compound, source, optical gap [eV]
"NiO (film, p-type, sputtered with 16.67% O2)", measured, 4.15
"ZnO (P63mc, film, wurtzite, Al-doped, sputtered from 3 wt% Al2O3 target at 375 C, optical transmittance)", measured, 3.39